{"formula": "TaN (ε)", "source": "experimental", "density [g/cm³]": 14.3}
{"formula": "NaFe(SO4)2(H2O)6 (C2/c, amarillite, measured specific gravity)", "source": "experimental", "density [g/cm³]": 2.19}
{"formula": "Ni3Pb2S2 (R-3m, shandite, calculated from lattice constants)", "source": "experimental", "density [g/cm³]": 8.86}
{"formula": "Ca(OH)2 (portlandite, 299 K)", "source": "experimental", "density [g/cm³]": 2.241}
{"formula": "Mg2P2O7(H2O)3", "source": "experimental", "density [g/cm³]": 2.56}
{"formula": "Cs10(H2O)18Mn4S(SnS4)4 (triclinic, calculated from lattice parameters)", "source": "experimental", "density [g/cm³]": 3.057}
{"formula": "Na2Fe(SO4)2(OH)(H2O)3 (sideronatrite, calculated from X-ray cell)", "source": "experimental", "density [g/cm³]": 2.276}
{"formula": "RbInSn2Se6 (trigonal, calculated from X-ray cell)", "source": "experimental", "density [g/cm³]": 4.832}